## V (mean over the range, 273 to 373 K)
Experimental results
heat capacity: 25 J/(mol K)

## Ca2Al4Si8O24(H2O)7 (leonhardite, 298.15 K)
Experimental results
heat capacity: 954 J/(mol K)

## Mg7Si8O22(OH)2 (anthophyllite, 298 K)
Experimental results
heat capacity: 664 J/(mol K)

## Fe
Experimental results
heat capacity: 25 J/(mol K)